Values from experiment

| compound | effective paramagnetic moment [μB], lab-measured |
|---|---|
| Nd3Co11B4 (P6/mmm, for Co) | 2.35 |
| YbNiB4 (for Yb, in the basal plane) | 5.06 |
| CuSiO3(H2O) (R-3, polycrystal, dioptase, for Cu) | 1.86 |
| UAs (for U) | 3.54 |
| Ge0.97Mn0.03Te (for Mn) | 4.9 |
| YBa2Cu3O6.41 (polycrystal, orthorhombic, fit includes temperature-independent susceptibility, for Cu) | 0.31 |
| K3Fe(CN)6 (for Fe, 300 K) | 2.25 |
| UGa2 (hexagonal, fit with temperature-independent susceptibility term, for U) | 2.8 |
| Dy (Curie-Weiss fit above 250 K, for Dy) | 10.64 |
| YCo4B (for Co) | 2.8 |
| CeRhSi3 (I4mm, BaNiSn3 type, for Ce) | 2.65 |
| MnTe (P63/mmc, B8, for Mn) | 5.91 |